Laboratory data

Ta (for O, 323 to 2273 K) | lab-measured | diffusion prefactor D0 0.019 cm²/s
Hf (β, for Hf, 2058 to 2433 K) | lab-measured | diffusion prefactor D0 0.0011 cm²/s
C (for C, 2268 to 2620 K) | lab-measured | diffusion prefactor D0 2.4 cm²/s
Au0.97Ag0.03 (interdiffusion, for Ag) | lab-measured | diffusion prefactor D0 0.047 cm²/s
Al2O3 (lattice diffusion, for Al) | lab-measured | diffusion prefactor D0 28 cm²/s
Cu (at 4% Al, for Al) | lab-measured | diffusion prefactor D0 0.0455 cm²/s
Cd (for Hg, along c, 423 to 573 K) | lab-measured | diffusion prefactor D0 0.21 cm²/s
Fe (for H, 473 to 1053 K) | lab-measured | diffusion prefactor D0 0.0014 cm²/s
Fe (Fm-3m, γ, for Cu, 1198 to 1323 K) | lab-measured | diffusion prefactor D0 0.19 cm²/s
KAlSi3O8 (orthoclase, for K, 772 to 1073 K) | lab-measured | diffusion prefactor D0 16.1 cm²/s
Ti (polycrystal, β, first of two Arrhenius terms, for Co, 1173 to 1873 K) | lab-measured | diffusion prefactor D0 0.012 cm²/s
Fe (γ, approximate value, for N) | lab-measured | diffusion prefactor D0 0.033 cm²/s